Reported measurements

compound	density (lab-measured) [kg/m³]
C (graphite, 293 K)	2260
Au (cubic, 298 K)	19320
K2S2O8 (triclinic, 298 K)	2477
Dy2O3 (Ia-3, cubic)	8120